Reported measurements

As measured, ZrC (298 K) is found to have an elastic constant C11 of 428 GPa. As measured, NiSO4(H2O)7 (orthorhombic, 298 K) is found to have an elastic constant C11 of 35.3 GPa. As measured, Fe (Im-3m, bcc, 298 K) is found to have an elastic constant C11 of 241 GPa. As measured, PbMoO4 (I41/a, 298 K) is found to have an elastic constant C11 of 109 GPa. Ti0.27V0.73 (β) was studied experimentally, and its elastic constant C11 equals 192.27 GPa. As measured, NbO2 (tetragonal, 293 K) is found to have an elastic constant C11 of 433 GPa. ZnSe (F-43m, cubic ZnS structure) was studied experimentally, and its elastic constant C11 equals 81 GPa. TiO2 (P42/mnm, rutile, 298 K) was studied experimentally, and its elastic constant C11 equals 271.43 GPa. As measured, BaSO4 (barite, 298 K) is found to have an elastic constant C11 of 89.41 GPa. As measured, SnTe (Fm-3m, rock salt, 300 K) is found to have an elastic constant C11 of 104.3 GPa. As measured, Tl (hexagonal, 300 K) is found to have an elastic constant C11 of 40.8 GPa. As measured, BeO (bromellite, 298 K) is found to have an elastic constant C11 of 470 GPa. As measured, Ga is found to have an elastic constant C11 of 101.6 GPa. Li (Im-3m, bcc, 298 K) was studied experimentally, and its elastic constant C11 equals 13.42 GPa. As measured, ZnTe (cubic) is found to have an elastic constant C11 of 71.3 GPa. Al2O3 (sapphire, synthetic sapphire, 293 K) was studied experimentally, and its elastic constant C11 equals 496.8 GPa. Ni3Ge (Pm-3m, L12) was studied experimentally, and its elastic constant C11 equals 263 GPa. As measured, MgO (Fm-3m, periclase, 973 K) is found to have an elastic constant C11 of 244.4 GPa. KCl (308 K) was studied experimentally, and its elastic constant C11 equals 41 GPa. As measured, TlBr (cubic, 90 K) is found to have an elastic constant C11 of 43.14 GPa. As measured, MgO (Fm-3m, periclase, 80 K) is found to have an elastic constant C11 of 298.7 GPa. Zn (hexagonal, 298 K) was studied experimentally, and its elastic constant C11 equals 165 GPa. Ta (473 K) was studied experimentally, and its elastic constant C11 equals 256.54 GPa. As measured, NaCl (293 K) is found to have an elastic constant C11 of 49.1 GPa. As measured, Nb (cubic, 298 K) is found to have an elastic constant C11 of 246 GPa. Zr (hexagonal, 298 K) was studied experimentally, and its elastic constant C11 equals 143 GPa. As measured, AlN (P63mc, wurtzite, 300 K) is found to have an elastic constant C11 of 410 GPa. TiO2 (rutile) was studied experimentally, and its elastic constant C11 equals 266 GPa. As measured, CdS (P63mc, wurtzite, isothermal) is found to have an elastic constant C11 of 81 GPa. As measured, ZnSe (cubic) is found to have an elastic constant C11 of 90 GPa. As measured, Bi12SiO20 (sillenite) is found to have an elastic constant C11 of 129 GPa. Fe3O4 (magnetite, 298 K) was studied experimentally, and its elastic constant C11 equals 273 GPa.